Lead diiodide (PbI2) (Eg = 2.32 eV) is a semiconductor.

It takes approximately 1.63 eV to lift an electron across the bandgap of bismuth sulfide iodide (BiSI).

Bismuth(III) iodide (Eg = 1.7 eV) is a semiconductor.

How wide is the bandgap in tin diiodide (SnI2)? It's 2.4 eV.